Reported measurements

Al | lab-measured | density 2695 kg/m³
MoSi2 | lab-measured | density 6260 kg/m³
SiO2 (amorphous, fused silica glass, 300 K) | lab-measured | density 2220 kg/m³
Sr (293 K) | lab-measured | density 2602 kg/m³
Zn | lab-measured | density 7141 kg/m³
NbN (cubic) | lab-measured | density 8310 kg/m³
Al (>99.5% purity) | lab-measured | density 2710 kg/m³
SiO2 (amorphous, fused quartz fibre) | lab-measured | density 2200 kg/m³